Laboratory data

Nb (printed as specific gravity) | measured | density 8.57 g/cm³
PbO (Pbcm, orthorhombic) | measured | density 9.641 g/cm³
C0.92H0.08 (amorphous, film, a-C:H, r.f. plasma from benzene, 150 V bias, sp3/sp2 0.3) | measured | density 1.7 g/cm³
Sn (beta (white)) | measured | density 7.3 g/cm³
S (orthorhombic, specific gravity of mineral) | measured | density 2.07 g/cm³
K2Fe2(SO4)4(H2O)2 | measured | density 2.84 g/cm³
CsIBr2 (298 K) | measured | density 4.25 g/cm³
SiC (α hexagonal, theoretical density) | measured | density 3.21 g/cm³
CaPo (Fm-3m, halite type) | measured | density 6.04 g/cm³
MgAl2O4 (Fd-3m, spinel, natural spinel, 298 K) | measured | density 3.576 g/cm³
Be17Nb2 (rhombohedral) | measured | density 3.2 g/cm³
HfN (cubic, 298 K) | measured | density 13.8 g/cm³
CaAl2Si3O10(H2O)3 (Cc, scolecite) | measured | density 2.27 g/cm³
Mg2SiO4 (ringwoodite) | measured | density 3.563 g/cm³
Na5Al3F14 (P4/mnc, chiolite, X-ray density) | measured | density 2.998 g/cm³
CaO (cubic, theoretical density) | measured | density 3.32 g/cm³